Sr2SnS5 has a band gap of around 2.38 eV. Take the band gap of Tl2SnS3 to be around 1.44 eV. Antimony sulfide is characterized by a band gap of about 1.7 eV. Take the band gap of Li2BaGeS4 to be 3.66 eV.